Reported measurements

[experimental] La1.2Y0.8O3 (film, hexagonal, sputtered, annealed at 600 C in N2): static permittivity = 26